Laboratory data

Measurements on Cu2Te (cubic high-temperature, high-temperature phase, above 568 C) yield a unit cell of a = 6.12 Å.
By experiment, one obtains for PbNa4(P3O9)2 (triclinic cell) a unit cell of a = 7.268 Å, b = 8.151 Å, c = 7.851 Å.
Measurements on YH2.31 (δ, in two-phase Zr-Y hydride; H content from lattice parameter, 298 K) yield a unit cell of a = 5.204 Å.
Measurements on Li2TiF6 (P-31m, Li2ZrF6 type, high-pressure phase) yield a unit cell of a = 4.88 Å, c = 4.55 Å.
By experiment, one obtains for Pu (δ', 738 K) a unit cell of a = 3.34 Å, c = 4.44 Å.
By experiment, one obtains for NaEuSe2 (R-3m, α-NaFeO2 type, hexagonal axes) a unit cell of a = 4.211 Å, c = 20.88 Å.
Measurements on Rb2MnBr2Cl2 (I4/mmm, powder, K2NiF4 type) yield a unit cell of a = 5.073 Å, c = 16.924 Å.
By experiment, one obtains for Eu(Rh0.85Ru0.15)4B4 (I41/acd, LuRu4B4 type) a unit cell of a = 7.505 Å, c = 14.932 Å.
By experiment, one obtains for RbAgF3 (I4/mcm, tetragonal distorted perovskite) a unit cell of a = 6.335 Å, c = 8.44 Å.
Measurements on BCl3 (P63/m, BCl3 type, 90 K) yield a unit cell of a = 6.14 Å, c = 6.603 Å.
Measurements on Cs2(AuBr2)(AuBr4) (I4/mmm, powder, tetragonal distorted perovskite) yield a unit cell of a = 7.759 Å, c = 11.308 Å.
By experiment, one obtains for BaEr0.5Nb0.5O3 (perovskite, cubic or pseudocubic cell) a unit cell of a = 4.208 Å.